- PH4I (tetragonal, 298 K): standard entropy (experimental) 123 J/(mol K)
- Ca3MgSi2O8 (P21/c, merwinite, 298.15 K): standard entropy (experimental) 253 J/(mol K)
- Sn (I41/amd, white, 298 K): standard entropy (experimental) 51 J/(mol K)
- Mg2Al4Si5O18 (cordierite, 298.15 K): standard entropy (experimental) 418 J/(mol K)
- Nb2N (298 K): standard entropy (experimental) 67 J/(mol K)
- Ni (Fm-3m, A1 (fcc), 298 K): standard entropy (experimental) 30 J/(mol K)
- RbBr (298 K): standard entropy (experimental) 108 J/(mol K)
- Ag2O2: standard entropy (experimental) 117 J/(mol K)
- TlOH (298 K): standard entropy (experimental) 88 J/(mol K)
- Na4V2O7 (hexagonal): standard entropy (experimental) 319 J/(mol K)
- Tm (298 K): standard entropy (experimental) 72 J/(mol K)
- Cu3TlS2 (298 K): standard entropy (experimental) 252 J/(mol K)
- V (298 K): standard entropy (experimental) 29 J/(mol K)
- MgSO4(H2O)6 (298 K): standard entropy (experimental) 348 J/(mol K)
- CuS (298 K): standard entropy (experimental) 66 J/(mol K)
- Cr2Se3 (α, 298.15 K): standard entropy (experimental) 188 J/(mol K)